Laboratory data

Cu0.948Zn0.052 (α-brass, for Cu, 1043 to 1193 K) | lab-measured | activation energy of diffusion 1.9 eV
Pb (for Au) | lab-measured | activation energy of diffusion 0.44 eV
Ni61Sn39 (P63/mmc, B8_2, for Ni, along c) | lab-measured | activation energy of diffusion 2.2 eV
Al (for Cu) | lab-measured | activation energy of diffusion 1.4 eV
GaAs (for Cd, 1173 to 1373 K) | lab-measured | activation energy of diffusion 2.8 eV
LiNbO3 (lateral diffusion from Ti strip on Z-cut crystal, for Ti, in the basal plane) | lab-measured | activation energy of diffusion 1.5 eV
GaSb (component I of two, for Fe, 773 to 923 K) | lab-measured | activation energy of diffusion 1.9 eV
Si (for Si) | lab-measured | activation energy of diffusion 4.9 eV
Si (for As) | lab-measured | activation energy of diffusion 4.2 eV
ZnTe (in Te vapour, for Te, 1053 to 1223 K) | lab-measured | activation energy of diffusion 3.8 eV
SiO2 (amorphous, reported values scatter widely, for O) | lab-measured | activation energy of diffusion 3.1 eV
Si (film, relaxed MBE layer, for B, 1073 to 1173 K) | lab-measured | activation energy of diffusion 2.7 eV
Co (for H, 1363 to 1689 K) | lab-measured | activation energy of diffusion 0.27 eV
Cu (for O, 1223 to 1313 K) | lab-measured | activation energy of diffusion 0.68 eV
NaCl (from mobility, for Au) | lab-measured | activation energy of diffusion 1.1 eV
Mg2SiO4 (MgO buffered, uncertainty 1.2 eV, for Mg, along [001], 1373 to 1623 K) | lab-measured | activation energy of diffusion 5 eV
Nb (for D) | lab-measured | activation energy of diffusion 0.13 eV
Cu1.96Se (polycrystal, for Cu, 853 to 1023 K) | lab-measured | activation energy of diffusion 0.27 eV
Si (indirect, from dissociative diffusion of Ni, for Si, 973 to 1173 K) | lab-measured | activation energy of diffusion 4.5 eV
Ge (for Cu, 850 to 1200 K) | lab-measured | activation energy of diffusion 1.6 eV
Al2O3 (polycrystal, MgO-saturated; apparent value, includes MgO solubility temperature dependence, for Al) | lab-measured | activation energy of diffusion 6 eV
Sb (for Sb) | lab-measured | activation energy of diffusion 1.7 eV
LiF (for Li, 833 to 1043 K) | lab-measured | activation energy of diffusion 1.8 eV
NbC0.97 (for C, 2473 to 3073 K) | lab-measured | activation energy of diffusion 4.4 eV